Experimental results

[experimental] Ti0.6375Cr0.2398Al0.1227N (film, fcc solid solution, nanolayered coating, 53 nm modulation period, average composition): Vickers hardness = 3180 kgf/mm²
[experimental] Al (high purity, annealed): Vickers hardness = 24 kgf/mm²
[experimental] MoC: Vickers hardness = 1500 kgf/mm²
[experimental] ZrO2 (approximate, martensite formed on cooling): Vickers hardness = 1000 kgf/mm²
[experimental] Al2O3 (ceramic, 99% alumina, HV0.1): Vickers hardness = 1900 kgf/mm²
[experimental] B4C (100 g load, 298 K): Vickers hardness = 3200 kgf/mm²
[experimental] Ir (Fm-3m, fcc, annealed, 298 K): Vickers hardness = 200 kgf/mm²
[experimental] Si3N4 (ceramic, hot-pressed tool material): Vickers hardness = 2000 kgf/mm²
[experimental] Ge (Fd-3m, diamond): Vickers hardness = 780 kgf/mm²
[experimental] Ta (polycrystal, arc-melted, as cast, 293 K): Vickers hardness = 89 kgf/mm²
[experimental] Ti0.846V0.102Al0.052 (α'' martensite, quenched from beta field, composition converted from nominal wt%): Vickers hardness = 275 kgf/mm²
[experimental] Pt (99.85% pure): Vickers hardness = 39 kgf/mm²
[experimental] Ti (polycrystal, microcrystalline): Vickers hardness = 250 kgf/mm²
[experimental] Bi2S3 (bismuthinite): Vickers hardness = 107 kgf/mm²
[experimental] Au (film, electrodeposited): Vickers hardness = 150 kgf/mm²
[experimental] TaC (in equilibrium with carbon): Vickers hardness = 1400 kgf/mm²
[experimental] ZrB2 (hexagonal): Vickers hardness = 2250 kgf/mm²
[experimental] Mn: Vickers hardness = 1000 kgf/mm²
[experimental] TiC: Vickers hardness = 2400 kgf/mm²
[experimental] NaCl (Fm-3m, NaCl structure, 293 K): Vickers hardness = 20 kgf/mm²
[experimental] HfSi2: Vickers hardness = 865 kgf/mm²
[experimental] MoSi2 (polycrystal, spray-formed, annealed 1100 C 2 h): Vickers hardness = 1200 kgf/mm²
[experimental] Zr(Fe0.625Cr0.375)2 (polycrystal, hexagonal ZrCr2 type, phase in electron-beam-heated diffusion layer, approximate composition): Vickers hardness = 1050 kgf/mm²
[experimental] Ag3AsS3 (R3c, proustite, mean of range 90-143, natural mineral): Vickers hardness = 119 kgf/mm²
[experimental] Cr2N (hexagonal): Vickers hardness = 1570 kgf/mm²
[experimental] Gd (P63/mmc, (10-10) face, α, close-packed hexagonal, prismatic face): Vickers hardness = 23 kgf/mm²
[experimental] NiAl (Pm-3m, HV0.01 load): Vickers hardness = 270 kgf/mm²
[experimental] Fe2B (microhardness of phase grains in Fe-B alloy): Vickers hardness = 1500 kgf/mm²
[experimental] Ag (polycrystal, very pure, annealed in air at 650 C): Vickers hardness = 27 kgf/mm²
[experimental] MoSi2 (HV 0.10 (0.1 kgf load)): Vickers hardness = 1290 kgf/mm²
[experimental] NaCl (Fm-3m, NaCl structure, 77 K): Vickers hardness = 82 kgf/mm²
[experimental] MoSi2 (tetragonal, microhardness, 50 g load): Vickers hardness = 1290 kgf/mm²